Values from experiment

## Pa (tetragonal, for Pa-Pa, 298 K)
Lab-measured results
bond length: 3.21 Å

## Mg3V2O8 (mean M-X distance, for Mg-O)
Lab-measured results
bond length: 2.095 Å